composition & method & shear modulus [GPa] \\
\hline
Pb (polycrystal, rolled chemical lead) & experiment & 4.8 \\